Q: What magnetic order has been measured for RhMnAs (below 158 K; ferromagnetic from 158 to 200 K)?
A: antiferromagnetic.

Q: What magnetic order has been measured for Sr2VO4 (I4/mmm, powder, K2NiF4 type)?
A: antiferromagnetic.

Q: What magnetic order has been measured for Fe83P10C7 (amorphous)?
A: ferromagnetic.

Q: What magnetic order has been measured for YMnO3 (Pnma, orthorhombic)?
A: antiferromagnetic.

Q: What magnetic order has been measured for Ni(OH)2 (P-3m1, trigonal)?
A: antiferromagnetic.

Q: What magnetic order has been measured for YFe6Ge6?
A: antiferromagnetic.

Q: What magnetic order has been measured for CoAl0.1Fe1.9O4 (spinel, 10 K)?
A: ferrimagnetic.

Task: give the experimental result for YbMnBi2 (P4/nmm).
Answer: magnetic order antiferromagnetic

Task: give the experimental result for CaCo2P2 (collapsed tetragonal, A-type, ferromagnetic Co-P planes coupled antiferromagnetically).
Answer: magnetic order antiferromagnetic

Task: give the experimental result for Ho2Mn2O7 (cubic pyrochlore).
Answer: magnetic order ferromagnetic

Q: What magnetic order has been measured for RbMnCl3 (hexagonal)?
A: antiferromagnetic.

Task: give the experimental result for SeMnO3 (Pnma, polycrystal, orthorhombically distorted perovskite).
Answer: magnetic order antiferromagnetic